Researchers measured ZnO2 (Pa-3, pyrite, within the peroxide ion, for O-O) and found that its bond length is 1.5 Å.